Another example is cadmium metatitanate (CdTiO₃), with a band gap of 2.8 eV. Ti₃Au is a metal (E_g = 0 eV). Ti₂Nb is a metal, with no band gap. FeTi is metallic, so its band gap is 0 eV.